Ni0.3Zn0.7Fe2O4 (ceramic, sintered ferrite core) | experimental | saturation magnetisation 0.4 T
Cu0.6Zn0.4Fe2O4 (Fd-3m, spinel, bulk, approximate value) | experimental | saturation magnetisation 0.415 T